Reported measurements

CaSO4 (monoclinic) | measured | melting point 1450 °C
Th2Se3 (Pnma, Sb2S3 type, incongruent, peritectic decomposition) | measured | melting point 1480 °C
Ni2Si | measured | melting point 1290 °C
MgAl2O4 (Fd-3m, spinel, congruent) | measured | melting point 2100 °C
SbF3 (orthorhombic) | measured | melting point 287 °C
Si | measured | melting point 1410 °C
PrCl3(H2O)7 (melts in its own water of crystallisation) | measured | melting point 111 °C
TlNO2 | measured | melting point 182 °C
Mo (approximate) | measured | melting point 2620 °C
OsO4 | measured | melting point 40 °C
NaAl11O17 (P63/mmc, β-Al2O3) | measured | melting point 2000 °C
EuI2 (EuI2 type, monoclinic) | measured | melting point 580 °C
ZrC (melting or dissociation, not distinguished) | measured | melting point 3530 °C
Ag2SeO3 | measured | melting point 530 °C
La2S3 | measured | melting point 2000 °C
GeBi2Te4 (trigonal, incongruent) | measured | melting point 581 °C
Mg(NO3)2(H2O)6 (P21/c) | measured | melting point 90 °C
AlN (P63mc, wurtzite) | measured | melting point 2750 °C
Al6Si2O13 (mullite, given as softening point) | measured | melting point 1820 °C
WC | measured | melting point 2800 °C
CdIn2Te4 (incongruent (peritectic)) | measured | melting point 785 °C
Cu2GeSe3 (tetragonal) | measured | melting point 788 °C
Pt | measured | melting point 1760 °C
Cu | measured | melting point 1080 °C